Values from experiment

[measured] Ca(B(OH)4)2(H2O)2 (at 589 nm, hexahydroborite, greatest principal value): refractive index = 1.51
[measured] SrSO4 (at 589 nm, celestine, least principal value, 291 K): refractive index = 1.6215
[measured] TiO2 (film, sol-gel coating): refractive index = 2.3
[measured] PbS (at 1060 nm, 298 K): refractive index = 4.4
[measured] MnSiO3 (P-1, at 589 nm, rhodonite, natural mineral, some Ca substituting for Mn, greatest principal value): refractive index = 1.73
[measured] TiO2 (Pbca, at 589 nm, brookite, mean over optical directions): refractive index = 2.637
[measured] Ca(N3)2(N2H4)2 (at 589 nm, orthorhombic, least principal value): refractive index = 1.583
[measured] NaLiMn8Si10O28(OH)2 (at 589 nm, nambulite, least principal value): refractive index = 1.707
[measured] BeAl2O4 (at 589 nm, chrysoberyl, approximate average for gem material): refractive index = 1.75
[measured] SrTiO3 (at 410 nm): refractive index = 2.632
[measured] Ba2NaNb5O15 (at 488 nm, greatest principal value, 293 K): refractive index = 2.399
[measured] MnSO4(H2O)5 (at 589 nm, triclinic, chalcanthite type, middle principal value): refractive index = 1.508
[measured] Al2O3 (R-3c, at 630 nm, α (sapphire), in the basal plane): refractive index = 1.768
[measured] BaB2O4 (at 351 nm, along c): refractive index = 1.5784
[measured] Na3PO4(H2O)12 (P-3c1, at 589 nm, in the basal plane): refractive index = 1.4486
[measured] TiO2 (P42/mnm, at 580 nm, rutile, along c): refractive index = 2.92
[measured] GaAs (at 1300 nm): refractive index = 3.41
[measured] LiNbO3 (at 1638.21 nm, congruent composition, Li/Nb = 0.946, along c): refractive index = 2.1356
[measured] SiO2 (P42/mnm, at 589 nm, rutile, greatest principal value): refractive index = 1.835
[measured] Na3Fe(SO4)3(H2O)3 (at 589 nm, ferrinatrite, along c): refractive index = 1.613
[measured] Sn (film, at 730 nm, white tin, 78 K): refractive index = 2.24
[measured] KRh(NH3)2(NO2)4(H2O)0.5 (at 589 nm, triclinic, middle principal value): refractive index = 1.69
[measured] Ge (Fd-3m, diamond, approximate, over 1.8-25 um transmission range): refractive index = 4
[measured] Cr2O3 (film): refractive index = 2.24
[measured] LiIO3 (at 694 nm, along c, 293 K): refractive index = 1.73
[measured] Al2Si2O5(OH)4 (at 589 nm, nacrite, greatest principal value): refractive index = 1.563
[measured] CuBr (at 589 nm, 298 K): refractive index = 2.116
[measured] C (diamond, type IIa, mean over 1-3.8 and 5.9-100 um): refractive index = 2.4
[measured] Ca3(PO4)2 (at 589 nm, least principal value): refractive index = 1.626
[measured] Al2O3 (film): refractive index = 1.66
[measured] Fe2O3 (at 589 nm, hexagonal, along c): refractive index = 2.94
[measured] MgAlBO4 (at 589 nm, sinhalite, middle principal value): refractive index = 1.6969